Measured properties

According to lab measurements, MnFeAl(PO4)2(OH)2(H2O)8 (kummerite, triclinic, calculated from cell) has a density of 2.3 g/cm³.
In the laboratory, K2SO4 (arcanite, 298 K) shows a density of 2.7 g/cm³.
In the laboratory, Mo2B5 (R-3m, Mo2B5 type) shows a density of 7 g/cm³.
In the laboratory, Fe (Im-3m, δ, bcc, high-temperature phase) shows a density of 7.4 g/cm³.
According to lab measurements, Yb (given as specific gravity, 298 K) has a density of 7 g/cm³.
According to lab measurements, Cs2MnSn3Se8 (orthorhombic, calculated from lattice parameters) has a density of 4.7 g/cm³.
According to lab measurements, Ca2B6O11(H2O)13 (inyoite) has a density of 1.9 g/cm³.
According to lab measurements, UO2(MoO2(OH)2)5 (mourite) has a density of 4.2 g/cm³.